{"formula": "Fe", "source": "experimental", "bulk modulus [GPa]": 173}
{"formula": "NaAlSi2O6 (jadeite, isothermal, K'=3.4)", "source": "experimental", "bulk modulus [GPa]": 136}
{"formula": "Cu (Fm-3m, fcc, Hill average from measured single-crystal constants, 298 K)", "source": "experimental", "bulk modulus [GPa]": 137}
{"formula": "Li2O (anti-cottunite)", "source": "experimental", "bulk modulus [GPa]": 188}
{"formula": "MgSiO3 (perovskite, adiabatic)", "source": "experimental", "bulk modulus [GPa]": 246}
{"formula": "Ge (Fd-3m, diamond, 300 K)", "source": "experimental", "bulk modulus [GPa]": 75}
{"formula": "Mn2Si2O6 (P21/c, clinopyroxene P21/c)", "source": "experimental", "bulk modulus [GPa]": 102}
{"formula": "AlN (6-coordinate, high-pressure phase)", "source": "experimental", "bulk modulus [GPa]": 253}
{"formula": "Ni2SiO4 (Pnma, olivine, adiabatic, 298 K)", "source": "experimental", "bulk modulus [GPa]": 165}
{"formula": "MnS (powder, alabandite, isothermal)", "source": "experimental", "bulk modulus [GPa]": 72}
{"formula": "SiO2 (stishovite, adiabatic, 298 K)", "source": "experimental", "bulk modulus [GPa]": 293}
{"formula": "PbO", "source": "experimental", "bulk modulus [GPa]": 23}
{"formula": "KCl (isothermal, 295 K)", "source": "experimental", "bulk modulus [GPa]": 17}
{"formula": "La1.7Ba0.3CuO4 (powder)", "source": "experimental", "bulk modulus [GPa]": 179}
{"formula": "MgO (isothermal, isotropic average from single-crystal moduli, 1800 K)", "source": "experimental", "bulk modulus [GPa]": 117}
{"formula": "Tb", "source": "experimental", "bulk modulus [GPa]": 41}